Measured properties

composition	work function (experimental) [eV]
Pt ((320) face)	5.22
Hf (film)	3.63
Y (P63/mmc, polycrystal, hcp)	3.1
Si ((100) face, atomically clean surface)	4.9